Fe2O3 (298.15 K) by measurement -> heat capacity 105 J/(mol K)
Rh by measurement -> heat capacity 25 J/(mol K)
Pb (mean over 0-100 C, 273 to 373 K) by measurement -> heat capacity 26 J/(mol K)
Co (mean over 0 to 100 C, 273 to 373 K) by measurement -> heat capacity 25 J/(mol K)